Experimental results

## Gd2Ge3Se9 (orthorhombic)
Measured results
unit cell: a = 6.71 Å, b = 11.87 Å, c = 22.34 Å

## Ba6CoNb9O30 (P4bm, tetragonal bronze type)
Measured results
unit cell: a = 12.589 Å, c = 4.009 Å